Experimental results

When NaVSe2 (type II) is measured, the unit cell is a = 3.735 Å, c = 20.639 Å. When Cu2GeS3 (cubic, high-temperature allotrope) is measured, the unit cell is a = 5.3 Å. Researchers measured UO3(H2O) (β) and found that its unit cell is a = 5.638 Å, b = 6.273 Å, c = 9.925 Å. When La1.875Sr0.125CuO4 (tetragonal) is measured, the unit cell is a = 3.778 Å, c = 13.216 Å. When LaB3O6 is measured, the unit cell is a = 9.946 Å, b = 8.164 Å, c = 6.497 Å. When Ba0.8Sr0.2TiO3 (Pm-3m, powder, cubic perovskite) is measured, the unit cell is a = 3.97 Å. Researchers measured Fe3S4 (R-3m, trigonal R-3m) and found that its unit cell is a = 3.47 Å, c = 34.51 Å. Researchers measured BN (P63mc, wurtzite, before annealing) and found that its unit cell is a = 2.55 Å, c = 4.219 Å.